## InP (for In, 1167 to 1193 K)
Measured results
activation energy of diffusion: 3.9 eV

## CoO (polycrystal, oxygen pressure 1 atm, for Co, 1283 to 1613 K)
Measured results
activation energy of diffusion: 1.5 eV

## Si (intrinsic silicon, component via neutral vacancies, for As)
Measured results
activation energy of diffusion: 3.4 eV

## Cd0.74Mn0.26Te (Cd-saturated vapour, for Cd, 723 to 1073 K)
Measured results
activation energy of diffusion: 2.1 eV

## Ge (approximate value, for Sb, 923 to 1173 K)
Measured results
activation energy of diffusion: 2.5 eV

## CaF2 (Fm-3m, fluorite, intrinsic, for Ca)
Measured results
activation energy of diffusion: 3.8 eV

## Zr2PdH3.2 (LT, above 460 K, high-temperature regime, BPP analysis, for H)
Measured results
activation energy of diffusion: 0.63 eV

## LiF (higher-temperature range, for Li, 833 to 1043 K)
Measured results
activation energy of diffusion: 1.8 eV

## Fe (Im-3m, bcc, least-squares fit to combined data, for C, 233 to 623 K)
Measured results
activation energy of diffusion: 0.83 eV

## InAs (F-43m, zincblende, for Ge)
Measured results
activation energy of diffusion: 1.2 eV

## Hg0.8Cd0.2Te (fast component, high Hg pressure, interstitial mechanism, at fixed Hg pressure, for Hg, 623 to 773 K)
Measured results
activation energy of diffusion: 0.61 eV

## CaFe2O4 (for Fe)
Measured results
activation energy of diffusion: 3.1 eV

## Fe2O3 (hematite, for O, 1173 to 1523 K)
Measured results
activation energy of diffusion: 3.4 eV

## Si (amorphous, initial diffusion before trapping, t to 0 limit, for K)
Measured results
activation energy of diffusion: 1.5 eV

## Al (for Fe)
Measured results
activation energy of diffusion: 2.7 eV

## Si (amorphous, film, hydrogenated amorphous silicon (a-Si:H), for D)
Measured results
activation energy of diffusion: 1.5 eV

## GaAs (furnace anneal, Zn vapor source, for Zn, 1073 to 1273 K)
Measured results
activation energy of diffusion: 2.5 eV

## Si (interstitial mechanism, for Au)
Measured results
activation energy of diffusion: 0.39 eV

## NaCl (for Au)
Measured results
activation energy of diffusion: 1.1 eV

## Si (read from graphs of D against T, for As)
Measured results
activation energy of diffusion: 4 eV

## CdSe (condition labelled II, undefined, for Cd, 873 to 1173 K)
Measured results
activation energy of diffusion: 2.2 eV

## GaSb (fast component, for Li, 550 to 930 K)
Measured results
activation energy of diffusion: 0.7 eV

## Pd (fcc, small H concentration, for H)
Measured results
activation energy of diffusion: 0.23 eV

## GaP (for Zn, 973 to 1573 K)
Measured results
activation energy of diffusion: 2.1 eV

## GaAs (As-rich, 1 atm As4; fit to data of several groups, for C)
Measured results
activation energy of diffusion: 3.1 eV

## Si (neutral-defect term of the doping-dependent diffusivity, for B)
Measured results
activation energy of diffusion: 3.5 eV

## Au (vacancy mechanism, for He, 673 to 1183 K)
Measured results
activation energy of diffusion: 1.7 eV

## Si (for Co, 973 to 1373 K)
Measured results
activation energy of diffusion: 0.37 eV

## NiO (lattice diffusion, for Co)
Measured results
activation energy of diffusion: 2.4 eV

## SiO2 (amorphous, film, phosphosilicate glass source, N2, for P)
Measured results
activation energy of diffusion: 4 eV

## Si (for P)
Measured results
activation energy of diffusion: 3.6 eV

## Cd (from alloy with 4 at% Hg, for Hg, 429 to 475 K)
Measured results
activation energy of diffusion: 0.85 eV